| composition | bond length [Å], measured |
|---|---|
| Nb6Cl14 (orthorhombic, basal, within Nb6 octahedron, for Nb-Nb) | 2.96 |
| HgS (for Hg-S) | 2.359 |
| CaCrO4(H2O) (average, for Cr-O) | 1.644 |
| NpGa3 (for Np-Ga) | 3.01 |
| Na0.891K0.009Ba0.1Nb0.9Ti0.1O3 (ceramic, tetragonal, for Nb-O) | 1.9632 |
| NaV2O4F (V-O1 bond, shortest, for V-O) | 1.6 |
| Cu2(OH)3Cl (for Cu-O) | 1.93 |
| XeF2 (solid, for Xe-F) | 2 |
| AuSb2 (Pa-3, pyrite type, for Au-Sb) | 2.76 |
| Ge (amorphous, for Ge-Ge) | 2.47 |
| CsNb6Cl12O2 (mean, apical (outer) O ligand, for Nb-O) | 2.179 |
| Fe (Im-3m, β (paramagnetic bcc), high-temperature phase, for Fe-Fe) | 2.513 |
| YBa2Cu3O7 (orthorhombic, Cu(2)-O(3) bond, for Cu-O) | 1.9563 |
| ZnF2(Pb5(CrO4)3SiO4)2 (P-1, hemihedrite, Zn-O(14), two bonds, for Zn-O) | 2.09 |
| Na6Pd(SO3)4(H2O)2 (I41/a, one of two independent anions, for Pd-S) | 2.316 |
| Tl (P63/mmc, A3 (hcp), shorter of two near-neighbour distances, for Tl-Tl, 298 K) | 3.408 |
| CdSe (wurtzite, for Cd-Se) | 2.63 |
| K2GeF6 (hexagonal, 6 of the 12 F neighbours of K, for K-F) | 2.84 |
| BI3 (intramolecular, for B-I) | 2.1 |
| Sn (for Sn-Sn) | 3.02 |
| KBr (for K-Br, 298 K) | 3.298 |
| Bi2O3 (α, mean of three short bonds, five-coordinate Bi site, for Bi-O) | 2.187 |
| BaS4O6(H2O)2 (central S-S bond, for S-S) | 2.02 |
| Co(NH3)6(CrO4)Cl(H2O)3 (for Co-N) | 1.96 |
| V7S8 (P3221, eliopoulosite, mean of V5 octahedron, natural crystal with minor Ni, Fe, for V-S) | 2.417 |
| Mn (P4132, β, A13, for Mn-Mn, 298 K) | 2.373 |
| NaNH4SO4(H2O)2 (P212121, lecontite, phase I, S-O(4), for S-O, 298 K) | 1.466 |
| MnF2 (rutile type, four of the six M-X bonds, for Mn-F) | 2.131 |
| BeTe (F-43m, zincblende, for Be-Te, 298 K) | 2.43 |
| Y (to 6 neighbours in same close-packed layer, for Y-Y, 298 K) | 3.648 |
| CoF3 (for Co-F) | 1.89 |
| Cs2Mo12Se14 (R-3, within Mo(1) triangle, for Mo-Mo) | 2.656 |